- W: shear modulus (measured) 157.2 GPa
- GeO2 (amorphous, glass, listed for glass transition range): shear modulus (measured) 18.7 GPa
- TiC: shear modulus (measured) 184 GPa
- Mg2SiO4 (olivine, 298 K): shear modulus (measured) 81 GPa
- Si (relaxed, resolved on {111}<110> slip system): shear modulus (measured) 57.9 GPa
- Pt0.826Rh0.174 (10 wt% Rh, 1073 K): shear modulus (measured) 65.2 GPa
- Th0.977Ca0.023O1.977 (ceramic, ThO2 + 0.5 wt% CaO, sintered, 298 K): shear modulus (measured) 93 GPa
- K (Im-3m, bcc, 90 K): shear modulus (measured) 1.27 GPa
- CaMgSi2O6 (diopside, isotropic aggregate value, 298 K): shear modulus (measured) 67 GPa
- Bi (rhombohedral): shear modulus (measured) 12.8 GPa
- SiC (ceramic, extrapolated to zero porosity, 298 K): shear modulus (measured) 193 GPa
- Pr (P63/mmc, hexagonal (A3)): shear modulus (measured) 12.94 GPa
- Al (polycrystal, pure): shear modulus (measured) 25 GPa
- SiO2 (amorphous, vitreous silica): shear modulus (measured) 31.3 GPa
- Fe0.65(Ni0.87Mn0.13)0.35 (paramagnetic-state modulus): shear modulus (measured) 82 GPa
- Ni75Al19Nb6 (isotropic average from single-crystal elastic moduli): shear modulus (measured) 89 GPa
- PbTe (300 K): shear modulus (measured) 21.1 GPa
- MgO (along [100], 298 K): shear modulus (measured) 154.6 GPa
- Ni (wrought): shear modulus (measured) 68.9 GPa
- Al2O3 (ceramic, 99.9% pure, translucent): shear modulus (measured) 162 GPa
- Ca3Fe2(SiO4)3 (andradite): shear modulus (measured) 90 GPa
- Sc: shear modulus (measured) 29.7 GPa
- Al2O3 (isotropic average, 1800 K): shear modulus (measured) 127.5 GPa
- Er (P63/mmc, hcp, 300 K): shear modulus (measured) 28.3 GPa
- MgSiO3 (perovskite, Voigt-Reuss-Hill average, 298 K): shear modulus (measured) 184.2 GPa
- Fe2O3 (R-3c, hematite): shear modulus (measured) 95.2 GPa
- SiO2 (amorphous, 298 K): shear modulus (measured) 29 GPa
- Au (cubic, 298 K): shear modulus (measured) 26.68 GPa
- NaCl0.37Br0.63 (Fm-3m, rock salt, Hill average from single-crystal elastic constants, 300 K): shear modulus (measured) 12.41 GPa
- Pb (polycrystal, average value): shear modulus (measured) 5.4 GPa
- Mg2SiO4 (isotropic average, 700 K): shear modulus (measured) 76 GPa
- LiF (Fm-3m, rock salt, adiabatic, Hill average from single-crystal constants, 295 K): shear modulus (measured) 48.82 GPa